In the laboratory, La2O3 (3d5/2, oxide grown on metal, for La) shows a core-level binding energy of 835.3 eV.

In the laboratory, Os (O3, for Os) shows a core-level binding energy of 46 eV.

According to lab measurements, CdS (S 2p, C 1s = 285 eV reference, for S) has a core-level binding energy of 162 eV.

In the laboratory, PbTe (4f7/2, for Pb) shows a core-level binding energy of 137.4 eV.

According to lab measurements, BiOBr (powder, tetragonal, Br 3d3/2, for Br) has a core-level binding energy of 69 eV.

In the laboratory, KCl (2p1/2, for K) shows a core-level binding energy of 295 eV.

According to lab measurements, Pd0.574Ag0.426 (3d5/2, for Ag) has a core-level binding energy of 367.5 eV.

In the laboratory, Al2O3 (1s, for O) shows a core-level binding energy of 531.8 eV.

According to lab measurements, SnBr2 (Sn 3d5/2, referenced to Au 4f5/2 at 87.0 eV, for Sn) has a core-level binding energy of 486.2 eV.

According to lab measurements, In (M4 (3d3/2), for In) has a core-level binding energy of 451 eV.

According to lab measurements, FeO(OH) (goethite, Fe 2p, fitted component in leach residue, for Fe) has a core-level binding energy of 711.2 eV.

According to lab measurements, Cr2O3 (1s, referenced to adventitious C 1s = 284.6 eV, for O) has a core-level binding energy of 529.9 eV.

According to lab measurements, Fe3O4 (O 1s, average of database entries, for O) has a core-level binding energy of 529.7 eV.

In the laboratory, Cu (2p3/2, foil, for Cu) shows a core-level binding energy of 932.5 eV.

According to lab measurements, Al2O3 (γ, O 1s, referenced to C 1s = 284.4 eV, for O) has a core-level binding energy of 530.35 eV.

In the laboratory, FeS2 (3p, for Fe) shows a core-level binding energy of 53 eV.

In the laboratory, YBa2Cu3O7 (film, Y 3d5/2, for Y, 298 K) shows a core-level binding energy of 156.4 eV.

In the laboratory, Gd(IO3)3 (4d5/2, for Gd) shows a core-level binding energy of 146.6 eV.

In the laboratory, Al (film, Al 2p, for Al) shows a core-level binding energy of 72.4 eV.

According to lab measurements, Ca1.97Sm0.03GaNbO6 (Pnma, powder, double perovskite, 3d, C 1s referenced, for Ga) has a core-level binding energy of 19.86 eV.

In the laboratory, LaFeO3 (powder, rhombohedral perovskite, 2p1/2, for Fe) shows a core-level binding energy of 723 eV.

According to lab measurements, ZrO2 (Zr 3d5/2, for Zr) has a core-level binding energy of 182 eV.

According to lab measurements, CsBr (3d, for Br) has a core-level binding energy of 68 eV.

According to lab measurements, Cu2O (Cu 2p3/2, for Cu) has a core-level binding energy of 932.4 eV.

In the laboratory, CuO (powder, Cu 2p, for Cu) shows a core-level binding energy of 933.7 eV.

In the laboratory, ZrC (film, 1s, ZrC component in Zr-C coating with 79 at.% C, for C, 298 K) shows a core-level binding energy of 282.7 eV.

In the laboratory, CdS (P63mc, film, wurtzite, 2p3/2, for S) shows a core-level binding energy of 162 eV.

In the laboratory, TiN (Fm-3m, film, fcc, NaCl type, Ti 2p3/2, for Ti) shows a core-level binding energy of 455.1 eV.

In the laboratory, Sc2O3 (1s, bulk oxide peak, oxide grown on metal, for O) shows a core-level binding energy of 529.9 eV.

In the laboratory, Bi2S3 (Pnma, polycrystal, 2p3/2; lightly CuCl2-doped sample, Bi at grain boundaries, for S) shows a core-level binding energy of 161.4 eV.

In the laboratory, LiOH (O 1s, for O) shows a core-level binding energy of 532 eV.

In the laboratory, Tl (4d5/2, for Tl) shows a core-level binding energy of 386 eV.